Measured properties

| compound | magnetic order, measured |
|---|---|
| MnNiGe (Pnma, TiNiSi type, spiral antiferromagnet) | antiferromagnetic |
| TmTiO3 (polycrystal) | ferrimagnetic |
| UPd2Al3 | antiferromagnetic |
| Cu0.983Mg0.017GeO3 (impurity-induced order on dimerised spin-Peierls background) | antiferromagnetic |
| UN | antiferromagnetic |
| GeNi2O4 (Fd-3m, spinel) | antiferromagnetic |
| YBa2Cu3O6 (Cu moments, at low temperature) | antiferromagnetic |
| Fe80Ni10Zr10 (amorphous) | ferromagnetic |